Laboratory data

| formula | zone-centre TO phonon [meV], measured |
|---|---|
| AgBr (1.8 K) | 11 |
| AlSb | 39 |
| AlN (P63mc, wurtzite, 300 K) | 82 |
| Ge | 37 |